Reported measurements

Researchers measured PbSe (298 K) and found that its standard entropy is 24.2 cal/(mol K).

When B2O3 (crystalline, 298 K) is measured, the standard entropy is 12.87 cal/(mol K).

When AgCl (298 K) is measured, the standard entropy is 23 cal/(mol K).

When ZnSe (298 K) is measured, the standard entropy is 16.8 cal/(mol K).

Researchers measured Fe(OH)3 (298 K) and found that its standard entropy is 23 cal/(mol K).

Researchers measured U (orthorhombic, 298 K) and found that its standard entropy is 12.03 cal/(mol K).

Researchers measured ScN (298 K) and found that its standard entropy is 7.1 cal/(mol K).

Researchers measured Mg3Si2O5(OH)4 (antigorite, 298 K) and found that its standard entropy is 53.2 cal/(mol K).

When MoO3 (298 K) is measured, the standard entropy is 18.7 cal/(mol K).

Researchers measured Tb (300 K) and found that its standard entropy is 17.55 cal/(mol K).

When TiS2 (298 K) is measured, the standard entropy is 18.73 cal/(mol K).

Researchers measured U (orthorhombic) and found that its standard entropy is 12.052 cal/(mol K).

When CdS (298.16 K) is measured, the standard entropy is 17 cal/(mol K).